| Material | Band gap (eV) |
|---|---|
| UIr3 | 0 |
| IrP2 | 1.1 |